Measured properties

Q: What unit cell has been measured for Nb3Sn (cubic)?
A: a = 5.29 Å.

Task: give the experimental result for PbUO4.
Answer: unit cell a = 5.528 Å, b = 7.952 Å, c = 8.18 Å

Task: give the experimental result for La(OH)2Cl (1s monoclinic).
Answer: unit cell a = 6.293 Å

Task: give the experimental result for Sr8La0.5Nd1.5(PO4)4(SiO4)2F2 (P63/m, powder, apatite).
Answer: unit cell a = 9.72 Å, c = 7.267 Å

Task: give the experimental result for W2N (β, fcc, L'1).
Answer: unit cell a = 4.12 Å

Q: What unit cell has been measured for Nd6CdGe2S14 (polycrystal)?
A: a = 10.058 Å, c = 5.696 Å.

Q: What unit cell has been measured for GaSm3Ge0.5S7 (hexagonal)?
A: a = 9.887 Å, c = 5.881 Å.

Task: give the experimental result for CaZrNbFeO7 (zirconolite).
Answer: unit cell a = 12.73 Å, b = 7.36 Å, c = 11.57 Å